Measured properties

Q: What electron mass has been measured for InP (zincblende, 300 K)?
A: 0.08 m_e.